Measured properties

According to lab measurements, TaCo2 (Fd-3m, MgCu2 type (C15)) has a unit cell of a = 6.72 Å.

According to lab measurements, PdH0.58 (Fm-3m, β (NaCl structure)) has a unit cell of a = 4.03 Å.

In the laboratory, Pb3SO6 (γ, orthorhombic, 973 K) shows a unit cell of c = 6.09 Å.

According to lab measurements, SeO2 (C47 type) has a unit cell of a = 8.37 Å, c = 5.06 Å.

According to lab measurements, Zn2SiO4 (S1_3 type) has a unit cell of a = 13.96 Å, c = 9.35 Å.

According to lab measurements, MnRh (Pm-3m, CsCl type (B2)) has a unit cell of a = 3.05 Å.

According to lab measurements, Pt6Si5 (monoclinic) has a unit cell of a = 15.46 Å, b = 3.5 Å, c = 6.17 Å.

According to lab measurements, In2O3 (R-3c, α, corundum) has a unit cell of a = 5.49 Å, c = 14.51 Å.

In the laboratory, NbO0.05F2.9 (Pm-3m, cubic ReO3 structure, oxygen content approximate) shows a unit cell of a = 3.89 Å.

In the laboratory, Cs0.4V0.4Sc1.6F6 (hexagonal tungsten bronze) shows a unit cell of c = 8.06 Å.

In the laboratory, Fe (Im-3m, α, 1171 K) shows a unit cell of a = 2.9 Å.

According to lab measurements, Sm (α, hR3, 298 K) has a unit cell of a = 3.63 Å, c = 26.21 Å.

According to lab measurements, SrCoO3 (perovskite, doubled cubic or pseudocubic cell, 8 ABX3 formulas) has a unit cell of a = 7.72 Å.

In the laboratory, Ca3SiO5 (triclinic) shows a unit cell of a = 14.08 Å, b = 14.21 Å, c = 25.1 Å.

According to lab measurements, Ti2AlC (P63/mmc, H phase, Cr2AlC type) has a unit cell of a = 3.06 Å, c = 13.62 Å.

In the laboratory, RbFeCrF6 (Fd-3m, RbNiCrF6 type) shows a unit cell of a = 10.27 Å.

According to lab measurements, Rb2CdP2Se6 (monoclinic) has a unit cell of a = 6.64 Å, b = 12.73 Å, c = 7.78 Å.

In the laboratory, TiRh (P4/mmm, CuAu type) shows a unit cell of a = 4.17 Å.

In the laboratory, Na8(S2O3)(H2O)3Al6Si6O24 (cancrinite type) shows a unit cell of a = 12.73 Å.

According to lab measurements, Fe3O4 (Fd-3m, spinel) has a unit cell of a = 8.39 Å.

In the laboratory, Y3Ga3Cr0.5In1.5O12 (Ia-3d, garnet) shows a unit cell of a = 12.48 Å.

According to lab measurements, Rb2SeO4 has a unit cell of a = 7.96 Å, b = 10.79 Å, c = 6.16 Å.

According to lab measurements, Al2O3 (R-3c, corundum, 593 K) has a unit cell of a = 4.77 Å, c = 13.01 Å.

According to lab measurements, Rh5GaGe4 (P213, FeSi type (B20)) has a unit cell of a = 4.83 Å.